Experimental results

Experiment gives Pr2(SO4)3(H2O)8 (monoclinic) a unit cell of a = 13.721 Å.
Experiments find that CaMgSiO4 (olivine) has a unit cell of a = 11.08 Å, b = 6.37 Å, c = 4.815 Å.
Experiments find that Ag3AsS3 (R3c, proustite, 299 K) has a unit cell of a = 10.816 Å, c = 8.695 Å.
Experiment gives AlP (F-43m, zinc blende) a unit cell of a = 5.42 Å.
Experiments find that LaCo5 (P6/mmm, CaCu5 type) has a unit cell of c = 3.976 Å.
Experiments find that PtPb (P63/mmc, NiAs type) has a unit cell of a = 4.26 Å.
Experiments find that GdCo3.5Al1.5 has a unit cell of a = 5.04 Å, c = 4.06 Å.
Experiment gives PrMo6Se8 (R-3, rhombohedral, hexagonal axes) a unit cell of a = 9.47 Å, c = 11.96 Å.